Ca2Al(OH)6Cl0.5(CO3)0.25(H2O)2.4 (hydrocalumite) was studied experimentally, and its monoclinic angle β equals 104.22 °.